Experimental results

formula	superconducting temperature (experimental) [K]
Tl2Ba2CuO6 (oxygen excess delta, unspecified; approximate)	15
SmO0.9F0.1FeAs	55
Ir0.265O0.085Ti0.65 (Fd-3m, E9_3)	2.3
YNi2B2C (approximate)	16
YBa2Cu3O7 (film, oxygen deficiency about 0)	90
NbN1.049 (51.2 at.% N, nitrided wire)	14.93
Au0.12Zr0.88 (P63/mmc, A3)	2.74
Nb (wire)	9.3
Tl2Ba2CaCu2O8 (2-2-1-2)	108
PdH (approximate maximum, H-implanted at liquid He temperature, H/Pd about 1)	9
SrC6 (first stage)	1.65
YBa2Cu3O7 (maximum Tc, oxygen content 7-δ)	93